| compound | bond length [Å], measured |
|---|---|
| PbSiO3 (mean Si-O distance in the silicate tetrahedra, for Si-O) | 1.628 |
| SN (polymeric (SN)x, shorter of two alternating chain bonds, for S-N) | 1.59 |